Y₂GdSbO₇ is characterized by a gap of 2.44 eV. The gap in CsCdGdSe₃ amounts to 2.6 eV.